Measured properties

In the laboratory, CoTe2 (P-3m1, CdI2 type (C6)) shows a unit cell of a = 3.78 Å, c = 5.4 Å.
In the laboratory, La (P63/mmc, double hcp, 298 K) shows a unit cell of a = 3.77 Å, c = 12.16 Å.
In the laboratory, PrSi2 (I41/amd, tetragonal, ThSi2 type) shows a unit cell of a = 4.2 Å, c = 13.76 Å.
According to lab measurements, Ba3SiS5 has a unit cell of a = 12.12 Å, b = 9.53 Å, c = 8.55 Å.
In the laboratory, Cs3Ir(NO2)6 shows a unit cell of a = 11.19 Å.
According to lab measurements, ZnI2 (R-3m, CdCl2 type) has a unit cell of a = 4.25 Å, c = 21.5 Å.
According to lab measurements, Al(OH)3 (gibbsite, monoclinic) has a unit cell of a = 8.68 Å, b = 5.07 Å, c = 9.72 Å.
According to lab measurements, K2CrOH(CrO4)2 has a unit cell of a = 9.27 Å, b = 6.08 Å, c = 7.81 Å.
According to lab measurements, Ce2S3 (cubic) has a unit cell of a = 8.63 Å.
According to lab measurements, Pd4S (tetragonal) has a unit cell of a = 5.11 Å, c = 5.59 Å.
According to lab measurements, Rb0.27WO3 (hexagonal) has a unit cell of a = 7.39 Å, c = 7.54 Å.
In the laboratory, In6S7 (mP26) shows a unit cell of a = 9.09 Å, b = 3.89 Å, c = 17.7 Å.
In the laboratory, Mg(UO2)2(PO4)2(H2O)10 (saléeite) shows a unit cell of a = 7.02 Å, c = 19.81 Å.
According to lab measurements, Na4Zr2Si3O12 (R-3c, rhombohedral NASICON) has a unit cell of a = 9.2 Å, c = 22.21 Å.
In the laboratory, TiO2 (I41/amd, powder, anatase, Ce-doped, mixed with rutile) shows a unit cell of a = 3.78 Å, c = 9.51 Å.
In the laboratory, Fe2O3 (maghemite, primitive cubic cell) shows a unit cell of a = 8.35 Å.